Experimental results

compound, source, density [g/cm³]
Li2SiO3, measured, 2.478
"Pd3Pb2Te2 (Pmmn, pašavaite, directly measured, synthetic)", measured, 9.9
TeO2, measured, 5.99
Pb5(PO4)3Cl (pyromorphite), measured, 7
"Al2Si2O5(OH)4 (Cc, nacrite, 298 K)", measured, 2.602
"Fe (purified iron, 0.05% impurities)", measured, 7.88
"Pr (dhcp, 298 K)", measured, 6.782
"Na2S2O3(H2O)5 (monoclinic, 290 K)", measured, 1.73
"Ag0.5Pb1.75GeSe4 (cubic, X-ray density)", measured, 6.879
"Ca2SiO4 (β (larnite), monoclinic)", measured, 3.28
"Si3N4 (amorphous, film, reactively sputtered at 0.55 Pa, N/Si 1.42)", measured, 2.97
BeO (298 K), measured, 3.02